PbGa4S7
Band gap: 3.08 eV

Pb3Sb8S15
Band gap: 1.6 eV